## VC0.87 (load 50 g)
Measured results
microindentation hardness: 2480 kgf/mm²

## Cr23C6
Measured results
microindentation hardness: 1650 kgf/mm²

## NbC (face-centred cubic)
Measured results
microindentation hardness: 2400 kgf/mm²

## ZrC0.80 (load 50 g)
Measured results
microindentation hardness: 2430 kgf/mm²